According to lab measurements, Lu2O3 (ceramic) has a Poisson's ratio of 0.3.